Experimental results

composition & method & heat of adsorption [kJ/mol] \\
\hline
SiO2 (amorphous, hydroxylated silica surface, on isolated SiOH groups, for H2O) & experiment & 25 \\
Co (for O2) & experiment & 420 \\
Ni (chemisorption, for O2) & experiment & 480.7 \\
Ge (polycrystal, low coverage, for O2, 298 K) & experiment & 550 \\
Pt (initial heat, dissociative adsorption as atomic oxygen, for O2) & experiment & 230 \\
Pd ((100) face, initial heat, for NO) & experiment & 111 \\
Ni ((100) face, initial heat, zero-coverage limit, for H2) & experiment & 96.2 \\
Cu ((111) face, for CO) & experiment & 50 \\